Experimental results

| formula | density [g/cm³], measured |
|---|---|
| Au0.9Pt0.1 | 19.5 |
| As (rhombohedral, 293 K) | 5.73 |